[measured] GaAs (to metallic phase): transition pressure = 180 kbar
[measured] AgI (298 K): transition pressure = 2.9 kbar
[measured] EuTe (Fm-3m, NaCl type, to CsCl structure): transition pressure = 100 kbar
[measured] H2O (ice Ih, to ice III, 251 K): transition pressure = 2.08 kbar
[measured] Cs (isostructural transition): transition pressure = 42.5 kbar
[measured] NiSO4 (IV, to NiSO4 V, read from phase diagram, 1023 K): transition pressure = 62 kbar
[measured] ZnO (to B1 (rock salt), on increasing pressure, 298 K): transition pressure = 80 kbar